Cs2Te by measurement -> ionisation energy 3.5 eV
KCl (valence band below vacuum level) by measurement -> ionisation energy 8.6 eV
Sn (α, photothreshold) by measurement -> ionisation energy 4.5 eV
GaSb by measurement -> ionisation energy 4.9 eV
GaAs ((001) face, c(4x4) reconstruction, work function plus Fermi level position 0.73 eV) by measurement -> ionisation energy 5.6 eV
GaSe by measurement -> ionisation energy 5.4 eV
Si ((001) face, 2x1 reconstructed clean surface) by measurement -> ionisation energy 5.2 eV
CdSe by measurement -> ionisation energy 6.7 eV